Researchers measured CdGeP2 (I-42d, chalcopyrite) and found that its unit cell is a = 5.742 Å, c = 10.772 Å.
When PtBr3 (R-3) is measured, the unit cell is a = 22.32 Å, c = 9.034 Å.
Researchers measured Pb2GeSe4 (cubic) and found that its unit cell is a = 14.573 Å.
Researchers measured Li2SiO3 and found that its unit cell is a = 9.36 Å, b = 5.39 Å, c = 4.67 Å.
Researchers measured Mn (γ, face-centred tetragonal cell, electrolytic, 298 K) and found that its unit cell is a = 3.772 Å.
When K2Hg7 (K2Hg7 type, hexagonal) is measured, the unit cell is a = 6.718 Å, c = 6.413 Å.
Researchers measured V (Im-3m, bcc, matrix phase hosting hydride precipitates) and found that its unit cell is a = 3.032 Å.
Researchers measured Ho2(SO4)3(H2O)8 (monoclinic) and found that its unit cell is a = 18.197 Å, b = 6.7 Å, c = 13.464 Å.
When Am2S3 (I-43d, D7_3) is measured, the unit cell is a = 8.43 Å.
When NaNiAsO4 (R-3) is measured, the unit cell is a = 4.955 Å, c = 26.47 Å.
When UO2SO4(H2O)3 (orthorhombic) is measured, the unit cell is a = 12.58 Å, b = 17 Å, c = 6.73 Å.
When Li1.08Ni0.5Co0.2Mn0.3O2 (R-3m, powder) is measured, the unit cell is a = 2.873 Å, c = 14.245 Å.
When Fe4Al18Si8O46(OH)2 (staurolite, idealised formula, some cation sites partially occupied) is measured, the unit cell is a = 7.871 Å, b = 16.62 Å, c = 5.656 Å.
When OsAsTe (arsenopyrite type, 298 K) is measured, the unit cell is a = 6.37 Å.
When FeBe5 (cubic fcc, MgCu2 type) is measured, the unit cell is a = 5.878 Å.
When NdGaO3 (pseudo-cubic cell) is measured, the unit cell is a = 3.86 Å.